Researchers measured Ba0.84Ca0.16Nb2O6 and found that its ferroelectric Curie temperature is 350 °C.
Researchers measured (K0.4Na0.6Nb0.955Sb0.045O3)0.964(BiFeO3)0.006(Bi0.5Na0.5ZrO3)0.03 (ceramic) and found that its ferroelectric Curie temperature is 237 °C.
When (Ba0.9Pb0.1)0.996Y0.004Ti0.999Mn0.001O3 (ceramic, typical PTC thermistor composition) is measured, the ferroelectric Curie temperature is 180 °C.
When SrBi4Ti4O15 (ceramic) is measured, the ferroelectric Curie temperature is 537 °C.
When (NH4)3H(SO4)2 (phase V to ferroelectric phase VII) is measured, the ferroelectric Curie temperature is -211 °C.
Researchers measured BaBi3Ti2NbO12 and found that its ferroelectric Curie temperature is 270 °C.
When Pb3Fe2WO9 (perovskite) is measured, the ferroelectric Curie temperature is -95 °C.
When Ba6FeNb9O30 is measured, the ferroelectric Curie temperature is -140 °C.
When Pb(Zr0.4Ti0.4Zn0.02613Ni0.00653Li0.0105Mn0.02Nb0.12315Sb0.01368)O3 (ceramic) is measured, the ferroelectric Curie temperature is 286 °C.
Researchers measured PbTiO3 (tetragonal, tetragonal to cubic transition at 1 bar) and found that its ferroelectric Curie temperature is 490 °C.
Researchers measured Pb(Mg0.3333Nb0.6667)0.67Ti0.33O3 and found that its ferroelectric Curie temperature is 155 °C.
Researchers measured LiTaO3 (varies with crystal composition) and found that its ferroelectric Curie temperature is 660 °C.
When Bi2TaO5F is measured, the ferroelectric Curie temperature is 10 °C.
Researchers measured BaTiO3 (ceramic, doped, approximate value) and found that its ferroelectric Curie temperature is 120 °C.
When Bi0.5Pb0.5Sc0.5Ti0.5O3 (film, rhombohedral perovskite, epitaxial (001) film on SrRuO3/LaAlO3) is measured, the ferroelectric Curie temperature is 460 °C.
Researchers measured Pb0.924La0.076Zr0.7Ti0.3O3 (ceramic) and found that its ferroelectric Curie temperature is 100 °C.
When Pb0.5Bi0.5Ti0.5Sc0.15Fe0.35O3 (ceramic, perovskite) is measured, the ferroelectric Curie temperature is 451 °C.
When Ba0.85Ca0.15Ti0.9Hf0.1O3 (ceramic, approximate) is measured, the ferroelectric Curie temperature is 85 °C.
Researchers measured Sb5O7I (Pc, 2MA (beta)) and found that its ferroelectric Curie temperature is 165 °C.
Researchers measured LiNbO3 (congruent (Li-deficient) composition, approximate) and found that its ferroelectric Curie temperature is 1140 °C.
Researchers measured K0.4608Na0.4992Li0.04Nb0.85Ta0.15O3 (ceramic) and found that its ferroelectric Curie temperature is 354 °C.
Researchers measured Bi3.3Nd0.7Ti3O12 (ceramic, sintered at 1000 C) and found that its ferroelectric Curie temperature is 580 °C.
When KIO3 (phase II (monoclinic) to paraelectric phase I (trigonal)) is measured, the ferroelectric Curie temperature is 212 °C.
Researchers measured Ba4.78Na1.22Nb9.22Ti0.78O30 and found that its ferroelectric Curie temperature is 405 °C.
Researchers measured Cd2FeNbO6 and found that its ferroelectric Curie temperature is -153 °C.
When BaTiO3 (paraelectric to tetragonal transition, on cooling) is measured, the ferroelectric Curie temperature is 120 °C.
Researchers measured Pb0.76Ca0.24TiO3 (ceramic) and found that its ferroelectric Curie temperature is 250 °C.
Researchers measured Pb(Yb0.3Nb0.3Ti0.4)O3 (film, perovskite, epitaxial film, approximate, from permittivity maximum) and found that its ferroelectric Curie temperature is 320 °C.
Researchers measured K0.472625Na0.472625Li0.04975Ba0.005Nb0.94525Sb0.04975Ti0.005O3 (ceramic) and found that its ferroelectric Curie temperature is 344 °C.
When CaBi4Ti4O15 (ceramic) is measured, the ferroelectric Curie temperature is 788 °C.
When Pb2Bi4Ti5O18 is measured, the ferroelectric Curie temperature is 310 °C.
Researchers measured LiTaO3 (stoichiometric) and found that its ferroelectric Curie temperature is 690 °C.